Experimental results

Experiment gives HIO3 (orthorhombic, 298 K) a piezoelectric coefficient d25 of 15.3 pC/N.
Experiments find that NiSO4(H2O)7 has a piezoelectric coefficient d25 of -2.9 pC/N.
Experiments find that Li2SO4(H2O) (monoclinic, point group 2) has a piezoelectric coefficient d25 of -5 pC/N.